[lab-measured] Si (deep donor, for Cu): defect level above the valence band = 0.24 eV
[lab-measured] Si (ion-implanted, annealed at or above 680 °C, for {311} extended defect): defect level above the valence band = 0.5 eV
[lab-measured] GaN (film, acceptor, p-type MBE, fast neutron irradiated, proposed identity, for Ga vacancy): defect level above the valence band = 0.85 eV
[lab-measured] C (diamond, acceptor, synthetic B-doped diamond, for B): defect level above the valence band = 0.35 eV
[lab-measured] Si (for Co): defect level above the valence band = 0.22 eV
[lab-measured] Si (hole trap, for FeV2 complex (Fe, divacancy)): defect level above the valence band = 0.29 eV
[lab-measured] GaN (one of four reported levels, for Mg): defect level above the valence band = 0.36 eV
[lab-measured] ZnS (donor (0/+), substitutional on cation site, for V): defect level above the valence band = 2.1 eV
[lab-measured] Si (acceptor, ionization energy, for In): defect level above the valence band = 0.16 eV
[lab-measured] SiC (P63mc, 6H, acceptor, for Al): defect level above the valence band = 0.27 eV
[lab-measured] Ge (first acceptor level (-/0) of E centre, activation energy for hole emission, not corrected for capture barrier, for As-vacancy pair): defect level above the valence band = 0.33 eV
[lab-measured] Ge (acceptor, second ionization level, for Au): defect level above the valence band = 0.15 eV
[lab-measured] Ge (substitutional Cu, level H1, p-type, for Cu): defect level above the valence band = 0.04 eV
[lab-measured] GaAs (acceptor, approximate, for Zn): defect level above the valence band = 0.03 eV
[lab-measured] Ge (deep acceptor level, for Cu): defect level above the valence band = 0.3 eV
[lab-measured] InP (hole trap, for Zn): defect level above the valence band = 0.27 eV
[lab-measured] ZnTe (film, acceptor, Zn site, from e-A luminescence line with gap taken as 2.394 eV, for Cu, 4.5 K): defect level above the valence band = 0.16 eV
[lab-measured] BaTiO3 (thermal level, Rh4+/5+, for Rh): defect level above the valence band = 0.7 eV
[lab-measured] GaAs (F-43m, zincblende, acceptor, for Cd): defect level above the valence band = 0.035 eV
[lab-measured] La2CuO4 (acceptor, impurity binding energy at light oxygen doping, for excess oxygen): defect level above the valence band = 0.035 eV
[lab-measured] Ge (dopant ionization energy, extrinsic photoconductor, for In): defect level above the valence band = 0.01 eV
[lab-measured] GaAs (deep Cr level, hole emission activation energy, Cr-doped substrate, for Cr): defect level above the valence band = 0.78 eV
[lab-measured] Si (electron-irradiated p-type, for aluminum interstitial-aluminum substitutional pair): defect level above the valence band = 0.25 eV
[lab-measured] Ge (acceptor, neutral to singly negative, for Au): defect level above the valence band = 0.16 eV